Experimental results

## Ag6I4WO4 (incongruent)
Lab-measured results
melting point: 298 °C

## LiH3(SeO3)2 (Pc)
Lab-measured results
melting point: 110 °C

## In2Se3 (approximate)
Lab-measured results
melting point: 890 °C

## Na2Se(H2O)16
Lab-measured results
melting point: 40 °C

## FeAs2 (Pnnm)
Lab-measured results
melting point: 990 °C

## Ga3.7Pu (incongruent)
Lab-measured results
melting point: 475 °C

## PuF3 (tysonite type)
Lab-measured results
melting point: 1425 °C

## La
Lab-measured results
melting point: 919 °C

## CaSiO3 (after conversion to pseudowollastonite at 1125 C)
Lab-measured results
melting point: 1540 °C

## Pb3GeO5 (congruent)
Lab-measured results
melting point: 738 °C

## Ge4Sb2Se7 (incongruent)
Lab-measured results
melting point: 508 °C

## Ca12Al14O32Cl2 (cubic, approximate)
Lab-measured results
melting point: 1520 °C

## Y (Im-3m, bcc)
Lab-measured results
melting point: 1509 °C

## KAg(NO3)2
Lab-measured results
melting point: 134.2 °C

## Li5I(OH)4 (incongruent)
Lab-measured results
melting point: 310 °C

## HNO3(H2O)1 (solid)
Lab-measured results
melting point: -38.2 °C